## NiO (fcc)
Experimental results
Néel temperature: 525 K

## CsNiBr3
Experimental results
Néel temperature: 14 K

## Eu
Experimental results
Néel temperature: 87 K

## NiMoO4
Experimental results
Néel temperature: 19 K

## FeOF
Experimental results
Néel temperature: 317 K

## Tb (helical to paramagnetic transition)
Experimental results
Néel temperature: 229 K

## Au2Mn
Experimental results
Néel temperature: 366 K

## MnNiSi0.2Ge0.8 (powder, orthorhombic Co2P type, in 6 kOe field; ferromagnetic below 158 K)
Experimental results
Néel temperature: 370 K

## (NH3)K3C60 (orthorhombic)
Experimental results
Néel temperature: 40 K

## Sr2Fe2O5 (brownmillerite, approximate)
Experimental results
Néel temperature: 700 K

## NaCrO2
Experimental results
Néel temperature: 41 K

## MnBr2(H2O)4
Experimental results
Néel temperature: 2.1 K